- SiO2 (quartz): melting point (measured) 1420 °C
- Cl2 (solid): melting point (measured) -100 °C
- Ca(NO3)2(H2O)4: melting point (measured) 41 °C
- La2O3 (in air): melting point (measured) 2310 °C
- TaB2 (hexagonal): melting point (measured) 3090 °C
- RbFeCl3: melting point (measured) 501 °C
- K2Si4O9 (congruent): melting point (measured) 765 °C
- ThB6 (congruent): melting point (measured) 2450 °C
- Pt0.8481Ir0.1519: melting point (measured) 1790 °C
- Li2RbBe2F7 (congruent): melting point (measured) 485 °C
- Na2CO3 (congruent): melting point (measured) 851 °C
- Cr3C2: melting point (measured) 1820 °C
- CaSO4 (monoclinic high-temperature form): melting point (measured) 1450 °C
- RhSi: melting point (measured) 1450 °C
- ZrC (approximate): melting point (measured) 3500 °C
- MgSO4(H2O)7: melting point (measured) 54 °C
- I2 (orthorhombic): melting point (measured) 114 °C
- MgI2: melting point (measured) 633 °C
- CeCl3(H2O)6: melting point (measured) 96 °C
- MnSiO3 (rhodonite, triclinic): melting point (measured) 1320 °C
- NiSe: melting point (measured) 980 °C
- MnTiO3 (reported as congruent): melting point (measured) 1400 °C
- Na2CdI4 (incongruent): melting point (measured) 371 °C
- Pr (hexagonal): melting point (measured) 935 °C
- Hf (β): melting point (measured) 2230 °C
- Rh0.202Co0.798: melting point (measured) 1460 °C
- Cu0.676Zn0.324: melting point (measured) 940 °C
- SiO2 (after quartz converts to high-temperature forms): melting point (measured) 1710 °C
- Ga13K3 (incongruent): melting point (measured) 510 °C
- K4CdCl6 (α, incongruent): melting point (measured) 462 °C
- KClO3: melting point (measured) 359 °C
- TiAl (γ, onset of melting, approximate): melting point (measured) 1440 °C